- (Al2O3)11(H2O)1.6 (powder, tohdite (KI-Al2O3)): refractive index (measured) 1.73
- Mg2Al3Si5AlO18 (at 589 nm, cordierite, greatest principal value): refractive index (measured) 1.53